Values from experiment

In the laboratory, PdAl2Cl8 (P21/c) shows a density of 2.35 g/cm³.

According to lab measurements, V has a density of 6.025 g/cm³.

In the laboratory, Al3Nb (ordered tetragonal) shows a density of 4.54 g/cm³.

According to lab measurements, UO2 (cubic, 293 K) has a density of 10.95 g/cm³.

According to lab measurements, CaSO4(H2O)2 (gypsum, from specific gravity of mineral) has a density of 2.3 g/cm³.

According to lab measurements, SiO2 (amorphous, film, ion beam sputtered, Spector coater) has a density of 2.34 g/cm³.

According to lab measurements, Ta2O5 (L (β), orthorhombic, 11-fold superstructure cell) has a density of 8.31 g/cm³.

In the laboratory, PbBr2 shows a density of 6.667 g/cm³.